YZn
Energy gap: 0 eV

ZnGeP2
Energy gap: 2.2 eV